Molybdenum ditelluride (MoTe2) is known to have a bandgap of 1.0 eV. Be22Mo has no bandgap: it is a metal.